Laboratory data

## Hg2Cl2 (tetragonal, isotropic Hill average from single-crystal elastic constants, elastic, 298 K)
Measured results
Debye temperature: 108.8 K

## Ti (calorimetric)
Measured results
Debye temperature: 428 K

## Ca (calorimetric)
Measured results
Debye temperature: 220 K

## Ag (calorimetric)
Measured results
Debye temperature: 215 K

## C (diamond, 298 K)
Measured results
Debye temperature: 1874 K

## Cu (polycrystal, calculated from measured polycrystalline elastic constants, elastic)
Measured results
Debye temperature: 325 K

## Mg44.1Zn41.0Al14.9 (1/1 approximant)
Measured results
Debye temperature: 305 K

## RbI (Fm-3m, NaCl structure, low-temperature limit, calorimetric, 0 K)
Measured results
Debye temperature: 103 K

## Hf (limit T to 0 K, calorimetric)
Measured results
Debye temperature: 252 K

## CuGaSe2
Measured results
Debye temperature: 280 K

## Zn62Mg30Y8 (icosahedral quasicrystal (Bergman-type), calorimetric)
Measured results
Debye temperature: 319 K

## Cu2O (cuprite, 298 K)
Measured results
Debye temperature: 188 K